Values from experiment

Q: What static permittivity has been measured for Al2O3 (sapphire, at 1 MHz, along c, 298 K)?
A: 11.53.

Q: What static permittivity has been measured for Pb1.83Nb1.71Mg0.29O6.39 (pyrochlore-type, paraelectric, 298 K)?
A: 130.

Task: give the experimental result for Al2O3 (ceramic, 99.5% pure alumina).
Answer: static permittivity 9.9

Q: What static permittivity has been measured for Ba3La3Ti5Ta5O30 (ceramic, at microwave (GHz) frequency)?
A: 126.6.